Experimental results

Measurements on Cu2S (orthorhombic chalcocite (γ)) yield a unit cell of a = 11.881 Å, b = 27.323 Å, c = 13.491 Å. Measurements on TiC (Fm-3m, B1 (NaCl), MC_x) yield a unit cell of a = 4.328 Å. Measurements on BaSe (cF8) yield a unit cell of a = 6.59 Å. Measurements on WC (simple hexagonal) yield a unit cell of a = 2.9 Å, c = 2.83 Å.